formula, source, standard entropy [cal/(mol K)]
Pb (298 K), lab-measured, 15.6
"Pd (Fm-3m, fcc)", lab-measured, 9.06
NpF6 (298 K), lab-measured, 54.76
Sm2(SO4)3(H2O)8 (298 K), lab-measured, 160.7
MnCl2(H2O)1 (298 K), lab-measured, 41.6
KI (298 K), lab-measured, 24.1
"MnCl2 (from heat capacity data above 53 K, extrapolated below, 298.15 K)", lab-measured, 28
Mg2TiO4 (298.16 K), lab-measured, 24.76
"As (α gray metal, 298 K)", lab-measured, 8.4
MnFe2O4 (298 K), lab-measured, 37
"NiSeO3(H2O)2 (amorphous, 298 K)", lab-measured, 47
Sm (300 K), lab-measured, 16.68
Nd (300 K), lab-measured, 17.54
"As (α grey, 298 K)", lab-measured, 8.4
SnO2 (298 K), lab-measured, 11.6
"Na4SiO4 (crystalline, 298 K)", lab-measured, 46.8